As measured, Fe0.6Pd0.4 (polycrystal, for Fe, 1373 to 1523 K) is found to have a diffusion prefactor D0 of 0.95 cm²/s.

As measured, Cd (P63/mmc, hcp, for Cd, along c) is found to have a diffusion prefactor D0 of 0.12 cm²/s.

As measured, Si (Fd-3m, diamond, lattice self-diffusion, for Si) is found to have a diffusion prefactor D0 of 1460 cm²/s.

As measured, Co0.211Ni0.789 (polycrystal, contains 0.1-0.2% Mg, for Co, 1433 to 1683 K) is found to have a diffusion prefactor D0 of 0.33 cm²/s.

Be (for Ag, along c, 929 to 1170 K) was studied experimentally, and its diffusion prefactor D0 equals 0.43 cm²/s.

As measured, Cd (P63/mmc, hcp, for Cd, along c, 453 to 578 K) is found to have a diffusion prefactor D0 of 0.68 cm²/s.

As measured, Zn0.986Ag0.014 (for Zn, along c, 593 to 688 K) is found to have a diffusion prefactor D0 of 0.17 cm²/s.

Cd0.25Mg0.75 (ordered, for Cd, 393 to 428 K) was studied experimentally, and its diffusion prefactor D0 equals 4e-05 cm²/s.

Ce (δ, for Fe, 1005 to 1046 K) was studied experimentally, and its diffusion prefactor D0 equals 0.002 cm²/s.

As measured, Al0.5Ni0.5 (polycrystal, for Ni, 1273 to 1623 K) is found to have a diffusion prefactor D0 of 4.461 cm²/s.

Ti (high-energy term of two listed, for Fe, 1173 to 1873 K) was studied experimentally, and its diffusion prefactor D0 equals 2.7 cm²/s.

Ca5(PO4)3F (fluorapatite, 3He, synthetic, proton-bombarded, for He) was studied experimentally, and its diffusion prefactor D0 equals 0.0646 cm²/s.

Mg (for Cd, along c, 733 to 898 K) was studied experimentally, and its diffusion prefactor D0 equals 1.29 cm²/s.

As measured, Co0.799Ni0.201 (for Ni, 1333 to 1519 K) is found to have a diffusion prefactor D0 of 0.41 cm²/s.

As measured, W (for W) is found to have a diffusion prefactor D0 of 42.8 cm²/s.

Zn (for Zn, along c) was studied experimentally, and its diffusion prefactor D0 equals 0.13 cm²/s.

As measured, W (0.04% Fe, for Fe, 2200 to 2800 K) is found to have a diffusion prefactor D0 of 11.5 cm²/s.

Fe (Im-3m, ferrite (bcc), dilute Fe-C alloys, for C, 788 to 1058 K) was studied experimentally, and its diffusion prefactor D0 equals 0.0079 cm²/s.

As measured, W (for Y, 1473 to 1873 K) is found to have a diffusion prefactor D0 of 0.0067 cm²/s.

As measured, TaC (for C, 2073 to 2973 K) is found to have a diffusion prefactor D0 of 1.04 cm²/s.

Sn (β, tetragonal, for Sn, along c) was studied experimentally, and its diffusion prefactor D0 equals 8.2 cm²/s.

As measured, U (Im-3m, γ, bcc, for U) is found to have a diffusion prefactor D0 of 0.00117 cm²/s.

As measured, Co (polycrystal, for Co, 1288 to 1573 K) is found to have a diffusion prefactor D0 of 0.35 cm²/s.

CaO (heated under argon, claimed intrinsic, for Ca, 1738 to 2033 K) was studied experimentally, and its diffusion prefactor D0 equals 0.0001125 cm²/s.

Fe (δ, for Fe, 1688 to 1783 K) was studied experimentally, and its diffusion prefactor D0 equals 1.9 cm²/s.

KBr (for Br, 753 to 993 K) was studied experimentally, and its diffusion prefactor D0 equals 0.02 cm²/s.

U (for H) was studied experimentally, and its diffusion prefactor D0 equals 0.019 cm²/s.

As measured, Zn (hcp, for Zn, along c, 513 to 691 K) is found to have a diffusion prefactor D0 of 0.13 cm²/s.

As measured, Fe (dilute, below 1800 K, for N) is found to have a diffusion prefactor D0 of 0.003 cm²/s.

As measured, Ti0.794Mn0.206 (for Ti) is found to have a diffusion prefactor D0 of 0.547 cm²/s.

As measured, Ca0.16Zr0.84O1.84 (16 mol% CaO, for Zr) is found to have a diffusion prefactor D0 of 1.97 cm²/s.

Li (Im-3m, bcc, for Cu, 323 to 454 K) was studied experimentally, and its diffusion prefactor D0 equals 0.47 cm²/s.